- ZnO (P63mc, wurtzite): linear thermal expansion coefficient (measured) 6.77 10⁻⁶/K
- Ge (n-type): linear thermal expansion coefficient (measured) 5.8 10⁻⁶/K
- HfC (cubic): linear thermal expansion coefficient (measured) 6.6 10⁻⁶/K
- Pd3Yb (500 K): linear thermal expansion coefficient (measured) 12.8 10⁻⁶/K
- SiC (ceramic, hot-pressed, 2% B4C additive, Ceradyne 146I, 773 K): linear thermal expansion coefficient (measured) 3.89 10⁻⁶/K
- Ti5Si3 (polycrystal, grain size 20-50 um): linear thermal expansion coefficient (measured) 9.1 10⁻⁶/K
- Ru (hcp, 298 to 773 K): linear thermal expansion coefficient (measured) 7.79 10⁻⁶/K
- ZrC0.957 (Fm-3m, NaCl type, 296 to 1267 K): linear thermal expansion coefficient (measured) 6.99 10⁻⁶/K
- Sr3Fe2O6 (Ruddlesden-Popper, oxygen-excess, 298 to 1173 K): linear thermal expansion coefficient (measured) 20 10⁻⁶/K
- C (graphite, average, 298 to 1873 K): linear thermal expansion coefficient (measured) 3.34 10⁻⁶/K
- Ag0.709Cd0.291 (polycrystal, well-annealed, provisional values, 30 wt% Cd, 600 K): linear thermal expansion coefficient (measured) 24.4 10⁻⁶/K
- SiO2 (amorphous, fused quartz): linear thermal expansion coefficient (measured) 0.56 10⁻⁶/K
- AlN (P63mc, ceramic, wurtzite, 298 to 673 K): linear thermal expansion coefficient (measured) 4.4 10⁻⁶/K
- Al2O3 (ceramic, 96% purity alumina): linear thermal expansion coefficient (measured) 7.3 10⁻⁶/K
- NH4H2PO4 (tetragonal, along a): linear thermal expansion coefficient (measured) 27.2 10⁻⁶/K
- BeO (P63mc, ceramic, wurtzite): linear thermal expansion coefficient (measured) 7.5 10⁻⁶/K
- Fe (polycrystal, α, mean of electrolytic and carbonyl iron samples, 273 to 1073 K): linear thermal expansion coefficient (measured) 14.9 10⁻⁶/K
- MgHfW3O12 (orthorhombic, along c, 400 to 873 K): linear thermal expansion coefficient (measured) -2.9 10⁻⁶/K
- Si (polycrystal, polysilicon, 298 K): linear thermal expansion coefficient (measured) 2.7 10⁻⁶/K
- Li (Im-3m, bcc): linear thermal expansion coefficient (measured) 46.6 10⁻⁶/K
- Mg2Al4Si5O18 (cordierite, along a, 298 to 1273 K): linear thermal expansion coefficient (measured) 2.9 10⁻⁶/K
- USi2 (P6/mmm, β, AlB2 type, along c, 293 to 478 K): linear thermal expansion coefficient (measured) -26 10⁻⁶/K
- KCl (Fm-3m, NaCl structure, 600 K): linear thermal expansion coefficient (measured) 46.4 10⁻⁶/K
- Ca0.5Ti2(PO4)3 (powder, NZP type, along c, 298 to 1273 K): linear thermal expansion coefficient (measured) 1.31 10⁻⁶/K
- PbS (647.8 K): linear thermal expansion coefficient (measured) 22.36 10⁻⁶/K
- MgF2 (along c, 800 K): linear thermal expansion coefficient (measured) 19.2 10⁻⁶/K
- Be3Al2Si6O18 (beryl, along a, 298 K): linear thermal expansion coefficient (measured) 1.1 10⁻⁶/K
- Nb (bcc): linear thermal expansion coefficient (measured) 6.892 10⁻⁶/K
- Er (P63/mmc, hcp (A3), along c, 297 K): linear thermal expansion coefficient (measured) 20.9 10⁻⁶/K
- Al2O3 (ceramic, 99.5% alumina, specific gravity 3.89, 298 to 1073 K): linear thermal expansion coefficient (measured) 8 10⁻⁶/K
- Mn3Zn0.5Sn0.5N0.85C0.1B0.05 (298 K): linear thermal expansion coefficient (measured) -30 10⁻⁶/K
- Ba(PO3)2 (amorphous): linear thermal expansion coefficient (measured) 14.2 10⁻⁶/K